Experimental results

Co0.85Ga0.1O (polycrystal, tracer diffusion, 90-95% dense, for Co, 1783 K) | experimental | diffusion coefficient 2.98e-07 cm²/s
Ag0.872Pd0.128 (partial (intrinsic) coefficient in chemical gradient, for Pd, 983 K) | experimental | diffusion coefficient 2.08e-11 cm²/s